{"formula": "GaSb (adiabatic, 298 K)", "source": "measured", "elastic constant C44 [GPa]": 44.8}
{"formula": "La3Ga5SiO14 (langasite)", "source": "measured", "elastic constant C44 [GPa]": 53.56}
{"formula": "ZnO (P63mc, zincite, constant electric field, 298 K)", "source": "measured", "elastic constant C44 [GPa]": 44.8}
{"formula": "LiCl (cubic, 298 K)", "source": "measured", "elastic constant C44 [GPa]": 25}
{"formula": "Ru (hexagonal, 293 K)", "source": "measured", "elastic constant C44 [GPa]": 189.2}
{"formula": "(Mg0.91Fe0.09)2SiO4 (Fd-3m, ringwoodite, 298 K)", "source": "measured", "elastic constant C44 [GPa]": 130}
{"formula": "Pb (Fm-3m, fcc, 80 K)", "source": "measured", "elastic constant C44 [GPa]": 18.36}
{"formula": "ZrC (Fm-3m, NaCl type)", "source": "measured", "elastic constant C44 [GPa]": 146.4}
{"formula": "TmSe0.32Te0.68", "source": "measured", "elastic constant C44 [GPa]": 21.8}
{"formula": "Gd (P63/mmc, α, hcp, adiabatic, 298 K)", "source": "measured", "elastic constant C44 [GPa]": 20.7}
{"formula": "TlAl(SO4)2(H2O)12 (298 K)", "source": "measured", "elastic constant C44 [GPa]": 8.14}
{"formula": "PbTe (Fm-3m, NaCl structure, 298 K)", "source": "measured", "elastic constant C44 [GPa]": 13.4}